Reported measurements

formula & method & breakdown field [kV/cm] \\
\hline
GaAs (high resistivity) & experiment & 350 \\
Al2O3 (film, anodized, typical value, at 60 Hz) & experiment & 1000 \\
CaTiO3 (ceramic) & experiment & 435 \\
SiO2 (amorphous, fused silica, intrinsic dielectric strength, 298 K) & experiment & 5000 \\
BN (ceramic, hexagonal) & experiment & 950 \\
(Pb0.98La0.02)(Zr0.55Sn0.45)0.995O3 (ceramic) & experiment & 400 \\
GaSb (F-43m, zincblende) & experiment & 50 \\
Al2O3 (ceramic, 99% alumina) & experiment & 150 \\
(Bi0.2Na0.2K0.2Ba0.2Ca0.2)TiO3 (ceramic, flash-sintered) & experiment & 129 \\
BaTiO3 (ceramic, cold-sintered ceramic) & experiment & 90 \\
Al2O3 (R-3c, ceramic, α, 60 Hz AC rms, 0.13 cm thick, 99.9% pure, grain size 15-45 um) & experiment & 200.7 \\
Ba0.955Ca0.045Zr0.17Ti0.83O3 (ceramic) & experiment & 170 \\
Bi0.5Na0.5Ti0.33Fe0.33Nb0.33O3 (ceramic, 0.05 mm thick) & experiment & 640 \\
BeO (ceramic, substrate ceramic) & experiment & 100 \\
Na0.96Ca0.04Nb0.96Zr0.04O3 (ceramic) & experiment & 130 \\
Pb0.88Ca0.12ZrO3 (film, pyrochlore, nanocrystalline film annealed at 550 C) & experiment & 4993 \\
(Ba0.7Sr0.3)0.995Nd0.005Ti0.99Mn0.01O3 (ceramic, tetragonal perovskite, at 10 Hz, 298 K) & experiment & 110.6 \\
Na0.5Bi0.5TiO3 (film, perovskite, Weibull characteristic value, polycrystalline film) & experiment & 1613 \\
ZnTiO3 (50 Hz AC, maximum value, 293 K) & experiment & 325 \\
BaTiO3 (ceramic, dc, 10 um grains, 95 vol% BaTiO3) & experiment & 100 \\
(Na0.5Bi0.5)(Ti0.97Fe0.03)O3 (film) & experiment & 3176.4 \\
PbHf0.9Mg0.05W0.05O3 (ceramic) & experiment & 155 \\